Experimental results

FeTiO3 (ilmenite, approximate) | measured | melting point 1385 °C
VF5 | measured | melting point 20 °C